Experiment gives Al2SiO4F2 (topaz, natural gem, from specific gravity) a density of 3.53 g/cm³.

Experiments find that Ge6Sn6Sb2Te15 (cubic, quenched metastable high-temperature phase) has a density of 6.35 g/cm³.

Experiments find that Cu (standard annealed copper, 293 K) has a density of 8.89 g/cm³.

Experiments find that Sr (fcc) has a density of 2.64 g/cm³.

Experiment gives Al4C3 (theoretical density) a density of 2.99 g/cm³.

Experiments find that SiO2 (specific gravity of silica sand grains) has a density of 2.65 g/cm³.

Experiments find that Ta5Si3 (α) has a density of 13.1 g/cm³.

Experiments find that CdCr2Se4 (spinel) has a density of 5.68 g/cm³.

Experiments find that Al2O3 (γ, spinel type) has a density of 3.619 g/cm³.

Experiments find that MgSO4(H2O)6 (hexahydrite) has a density of 1.76 g/cm³.

Experiment gives CaAl2SiO6 (kushiroite) a density of 3.4 g/cm³.

Experiments find that Sn (β, tetragonal, A5, 293 K) has a density of 7.3 g/cm³.